Experimental results

According to lab measurements, ICl3 (P-1, 288 K) has a density of 3.1107 g/cm³.
According to lab measurements, Mg0.807Fe0.193SiO3 (orthopyroxene (bronzite), natural mineral) has a density of 3.354 g/cm³.
In the laboratory, Sc2Be17 shows a density of 2.146 g/cm³.
According to lab measurements, Na3AlF6 (P21/c, cryolite) has a density of 2.95 g/cm³.
In the laboratory, Mn2GeO4 (Imma, β, modified spinel) shows a density of 5.13 g/cm³.
According to lab measurements, CaMgB6O11(H2O)11 (inderborite) has a density of 2 g/cm³.
According to lab measurements, CdBr2 (hexagonal, 298 K) has a density of 5.19 g/cm³.
According to lab measurements, CoPtCl6(H2O)6 (trigonal) has a density of 2.699 g/cm³.
According to lab measurements, KCaF3 (laser host, lightly Yb-doped) has a density of 2.67 g/cm³.
In the laboratory, Fe (ingot iron, from specific gravity) shows a density of 7.86 g/cm³.
According to lab measurements, BaEr2Se4 (Pnma, CaFe2O4 type) has a density of 6.48 g/cm³.
According to lab measurements, SiO2 (amorphous, film, thermal oxide grown in wet atmosphere) has a density of 2.18 g/cm³.
According to lab measurements, ZrB2 (hexagonal) has a density of 6.09 g/cm³.
According to lab measurements, Cu (native mineral, printed as specific gravity) has a density of 8.8 g/cm³.
In the laboratory, Al2Si4O10(OH)2 (C2/c, pyrophyllite-2M) shows a density of 2.85 g/cm³.
In the laboratory, (NH4)2SO4 (Pnma, mascagnite, 298 K) shows a density of 1.7693 g/cm³.
In the laboratory, Sb2Te3 (R-3m, trigonal) shows a density of 6.49 g/cm³.
According to lab measurements, Pb(SCN)2 (monoclinic) has a density of 3.82 g/cm³.
According to lab measurements, WN2 (298 K) has a density of 7.7 g/cm³.
According to lab measurements, In2Mo15Se19 (rhombohedral, directly measured density) has a density of 6.59 g/cm³.
According to lab measurements, BaO (Fm-3m, rock salt, X-ray density, 296 K) has a density of 6.001 g/cm³.
In the laboratory, AlF3(H2O)3 (P4/n, rosenbergite, from X-ray cell) shows a density of 2.111 g/cm³.
In the laboratory, Eu (printed as specific gravity) shows a density of 5.283 g/cm³.
According to lab measurements, Yb (α, cubic, 293 K) has a density of 6.977 g/cm³.
In the laboratory, Np (γ, bcc, high-temperature phase) shows a density of 18 g/cm³.
In the laboratory, CuNiSbS3 (P212121, lapieite, calculated from X-ray cell) shows a density of 4.966 g/cm³.
In the laboratory, La3Nb0.5Ga5.3Al0.2O14 (P321, langasite type, 298 K) shows a density of 5.9 g/cm³.
In the laboratory, La2Si2O7 (P21/c, powder, type G (pseudo-orthorhombic, P21/n)) shows a density of 4.71 g/cm³.
According to lab measurements, La2C3 has a density of 6.078 g/cm³.
According to lab measurements, CdS (P63mc, wurtzite, X-ray density) has a density of 4.801 g/cm³.
According to lab measurements, CsICl2 (orthorhombic) has a density of 3.68 g/cm³.
According to lab measurements, Bi2Sr2CuO6 (ceramic, Bi2201, maximum density of ceramics, approximate) has a density of 7.05 g/cm³.